Values from experiment

[experimental] CuSe2O5: magnetic order = antiferromagnetic
[experimental] Ni0.802Cu0.198 (4.2 K): magnetic order = ferromagnetic
[experimental] ErPdSn: magnetic order = antiferromagnetic
[experimental] Ho(Rh0.75Ir0.25)4B4 (inferred from anomaly shape): magnetic order = antiferromagnetic
[experimental] FePt (CuAuI type): magnetic order = ferromagnetic
[experimental] Ca2Fe2O5 (Pnma, brownmillerite, G-type): magnetic order = antiferromagnetic
[experimental] CaCu3Ge4O12 (A-site-ordered perovskite): magnetic order = ferromagnetic
[experimental] FeRh (Pm-3m, CsCl type, low temperature state, ferromagnetic at higher temperature): magnetic order = antiferromagnetic
[experimental] BiFeO3 (G-type with long-range incommensurate cycloid, 62 nm wavelength): magnetic order = antiferromagnetic
[experimental] Dy (below 90 K): magnetic order = ferromagnetic
[experimental] NdV2Al20 (Fd-3m, CeCr2Al20 type): magnetic order = ferromagnetic
[experimental] Dy2O3: magnetic order = antiferromagnetic
[experimental] Na5Fe3F14 (P42212, γ): magnetic order = ferrimagnetic
[experimental] LuTiO3 (orthorhombic): magnetic order = ferromagnetic
[experimental] MnPt (atomically ordered): magnetic order = antiferromagnetic
[experimental] Ru2MnSb: magnetic order = antiferromagnetic
[experimental] Ho2O2Se (P-3m1): magnetic order = antiferromagnetic
[experimental] KCuF3 (polytype d): magnetic order = antiferromagnetic
[experimental] GdRuSi: magnetic order = ferromagnetic
[experimental] CaMnO3 (orthorhombic): magnetic order = antiferromagnetic
[experimental] KCuF3 (P4/mbm, tetragonal P4/mbm polymorph, A-type): magnetic order = antiferromagnetic
[experimental] Fe2GeS4 (Pnma, olivine, antiferromagnetic at higher temperature): magnetic order = ferrimagnetic
[experimental] GdPt2: magnetic order = ferromagnetic
[experimental] Mn3NiN: magnetic order = antiferromagnetic